Measured properties

PuP was studied experimentally, and its saturation moment per atom equals 0.21 μB.
Ba2Ni2Fe12O22 (Y-type hexagonal ferrite, 0 K) was studied experimentally, and its saturation moment per atom equals 0.166 μB.